HgZr3 (cubic) by measurement -> unit cell a = 5.56 Å
Ac2O3 (hexagonal) by measurement -> unit cell a = 4.08 Å, c = 6.3 Å
KNbO3 (monoclinic) by measurement -> unit cell a = 4.05 Å, b = 3.99 Å, c = 4.02 Å
NdO (powder, fcc, recovered from high-pressure synthesis, exact stoichiometry not established) by measurement -> unit cell a = 4.99 Å
Ca(La0.5Ta0.5)O3 (perovskite, monoclinic) by measurement -> unit cell a = 4.07 Å, b = 4.07 Å, c = 4.07 Å
MnF2 (powder, MnF2 IV, α-PbO2 type, quenched sample containing MnF2 I) by measurement -> unit cell a = 4.96 Å, b = 5.8 Å, c = 5.36 Å
FeS2 (pyrite, natural, weakly anisotropic triclinic pyrite) by measurement -> unit cell a = 5.42 Å, b = 5.42 Å, c = 5.42 Å
Cs2O2 (orthorhombic) by measurement -> unit cell a = 4.32 Å, b = 7.52 Å, c = 6.43 Å
Bi5Nb3O15 (setting with long axis a) by measurement -> unit cell a = 21.01 Å, b = 5.47 Å, c = 5.46 Å
Zn6S5Cl2 (orthorhombic) by measurement -> unit cell a = 18.29 Å, b = 9.19 Å, c = 9.27 Å
C3N4 (polycrystal, α, film on Si) by measurement -> unit cell a = 6.37 Å, c = 4.65 Å
Li0.5Fe1.25Cr1.25O4 (spinel) by measurement -> unit cell a = 8.29 Å